Task: give the experimental result for SiO2 (amorphous, fused silica, 273 K).
Answer: thermal conductivity 0.014 W/(cm K)